Researchers measured NaCl (Fm-3m, B1, 193 to 273 K) and found that its volume thermal expansion coefficient is 110 10⁻⁶/K.

Researchers measured Fe3Al2(SiO4)3 (garnet (almandine), 293 K) and found that its volume thermal expansion coefficient is 15 10⁻⁶/K.

Researchers measured Pb0.8La0.2TiO3 (ceramic, cubic perovskite, above 130 C) and found that its volume thermal expansion coefficient is 38.2 10⁻⁶/K.

Researchers measured NaBr (Fm-3m, NaCl type, 303 to 348 K) and found that its volume thermal expansion coefficient is 129 10⁻⁶/K.

Researchers measured LiH (natural Li, 281 to 342 K) and found that its volume thermal expansion coefficient is 104.2 10⁻⁶/K.

Researchers measured Mg2Si2O6 (Pbcn, protoenstatite, mean, above 1087 C) and found that its volume thermal expansion coefficient is 92.6 10⁻⁶/K.

Researchers measured GaAs (300 K) and found that its volume thermal expansion coefficient is 17.2 10⁻⁶/K.

When Mg2SiO4 (beta-phase, 1000 K) is measured, the volume thermal expansion coefficient is 33 10⁻⁶/K.

Researchers measured KCl (500 K) and found that its volume thermal expansion coefficient is 126 10⁻⁶/K.

Researchers measured Zr (contains 1.2 at.% Hf) and found that its volume thermal expansion coefficient is 17.47 10⁻⁶/K.

When FeCl3 (mean over range, 195 to 290 K) is measured, the volume thermal expansion coefficient is 50 10⁻⁶/K.

Researchers measured Fe2SiO4 (Fd-3m, γ, spinel, 298 to 673 K) and found that its volume thermal expansion coefficient is 23 10⁻⁶/K.

Researchers measured Ge (293 K) and found that its volume thermal expansion coefficient is 18.3 10⁻⁶/K.

Researchers measured I (orthorhombic, 273 to 387 K) and found that its volume thermal expansion coefficient is 281 10⁻⁶/K.

When KOH (orthorhombic, 303 to 363 K) is measured, the volume thermal expansion coefficient is 188 10⁻⁶/K.

When Ca3Al2Si3O12 (grossular garnet, 292 to 980 K) is measured, the volume thermal expansion coefficient is 16.4 10⁻⁶/K.